NiTiGe (Pnma, NiTiSi type, X-ray density, 293 K) by measurement -> density 7.1 g/cm³
KF (initial density of shock-compression sample) by measurement -> density 2.5 g/cm³
Pt (ccp, 293 K) by measurement -> density 21 g/cm³
MgC2 (tetragonal, ThC2 type) by measurement -> density 2.1 g/cm³
Zr0.7468Gd0.2532O1.8734 (Fm-3m, fluorite) by measurement -> density 6.7 g/cm³
Al2PO4(OH)3 (augelite, from specific gravity) by measurement -> density 2.7 g/cm³
CsI (295 K) by measurement -> density 4.5 g/cm³
Ag16Sb2S11 (C2/m, polybasite, natural mineral) by measurement -> density 6.3 g/cm³
Mn (at STP) by measurement -> density 7.4 g/cm³
CrB (orthorhombic) by measurement -> density 6.1 g/cm³
F2 (α, monoclinic) by measurement -> density 2 g/cm³
SrZnSnSe4 (orthorhombic) by measurement -> density 5 g/cm³
Pt0.9493Ir0.0507 (composition converted from weight percent) by measurement -> density 21 g/cm³
Ca2SiO4 (monoclinic) by measurement -> density 3.3 g/cm³
Ag (specific gravity relative to water, 293 K) by measurement -> density 10 g/cm³
Cs2BaCl4 (Eu-doped) by measurement -> density 3.8 g/cm³